Experiments find that Bi (rhombohedral, 293 K) has a density of 9.8 g/cm³.

Experiments find that Eu2B5O9Cl (Pnn2) has a density of 4.3 g/cm³.